Values from experiment

| formula | melting point [K], experimental |
|---|---|
| Pb2P2Se6 | 1057 |